Measured properties

[experimental] SiO2 (at 589 nm, tridymite M (monoclinic), synthetic, middle principal value): refractive index = 1.469
[experimental] Cu (at 258.3 nm): refractive index = 1.53
[experimental] CaF2 (at 5000 nm): refractive index = 1.39
[experimental] CaSO4 (pigment): refractive index = 1.59
[experimental] Na2SO4(H2O)10 (at 589 nm, least principal value, 298 K): refractive index = 1.394
[experimental] CuCl2(H2O)2 (at 589 nm, middle principal value, 298 K): refractive index = 1.683
[experimental] TiO2 (P42/mnm, at 632.8 nm, rutile, in the basal plane): refractive index = 2.58
[experimental] K2MnF5 (at 656 nm, least principal value): refractive index = 1.406
[experimental] KBr (at 10000 nm, cubic): refractive index = 1.53
[experimental] Sr2Nb2O7 (at 589 nm, middle principal value): refractive index = 2.16
[experimental] In0.44Sn0.03O0.53 (amorphous, film, at 1120 nm, indium tin oxide, 200 nm thick, grown at room temperature in 10 mtorr oxygen): refractive index = 1.5
[experimental] CuI (at 589 nm, cubic form): refractive index = 2.346
[experimental] S (at 397 nm, orthorhombic (rhombic), middle principal value): refractive index = 2.1172
[experimental] KAlSi3O8 (C2/m, at 589 nm, orthoclase, middle principal value): refractive index = 1.524
[experimental] CsI (at 589 nm, coordination number 8): refractive index = 1.788
[experimental] Ag3AsS3 (at 589 nm, proustite, relative to air, along c): refractive index = 2.7924
[experimental] CaTiSiO5 (C2/c, at 486.1 nm, titanite, middle principal value): refractive index = 1.9089
[experimental] NaMnPO4 (at 589 nm, greatest principal value): refractive index = 1.684
[experimental] Cs2Cd(SO4)2(H2O)6 (at 434 nm, monoclinic, middle principal value): refractive index = 1.5106
[experimental] AgCl (at 656.3 nm): refractive index = 2.0526
[experimental] SrSO4 (at 589 nm, celestite, single listed value): refractive index = 1.62
[experimental] SiO2 (at 589 nm, α-tridymite, greatest principal value): refractive index = 1.483
[experimental] AlF(OH)2 (at 589 nm, middle principal value): refractive index = 1.552
[experimental] Co(NH3)5Cl3 (least principal value): refractive index = 1.686